Values from experiment

composition & method & melting point [°C] \\
\hline
NaNO3 & experiment & 309.5 \\
Os (hcp) & experiment & 3000 \\
Nd2Te3 & experiment & 1376 \\
FeO (Fm-3m, wuestite) & experiment & 1369 \\
Na4V6O17 & experiment & 565 \\
Nb2O5 (α) & experiment & 1491 \\